- MnSiO3 (rhodonite): static permittivity (experimental) 7.1
- SiO2 (quartz, radio frequencies, along c): static permittivity (experimental) 4.27
- GaAs (4 to 18 GHz, 300 K): static permittivity (experimental) 12.9
- I (orthorhombic, 296 K): static permittivity (experimental) 10.3
- GaAs (low frequency): static permittivity (experimental) 12.3
- Ba2NaNb5O15 (small AC field, along c, 298 K): static permittivity (experimental) 51
- ZnO (along Y): static permittivity (experimental) 8.3
- BaSO4 (powder, barite, mineral filler grade): static permittivity (experimental) 7.3